Laboratory data

Experiments find that SiC (4H, semi-insulating, along c, 850 K) has a thermal conductivity of 85 W/(m K). Experiment gives B4C (ceramic, typical recommended value, 298 K) a thermal conductivity of 27 W/(m K). Experiments find that U0.8Pu0.2N (Fm-3m, NaCl type, 2000 K) has a thermal conductivity of 20.1 W/(m K). Experiments find that Ag2Te (β, total, 298 K) has a thermal conductivity of 1.1 W/(m K).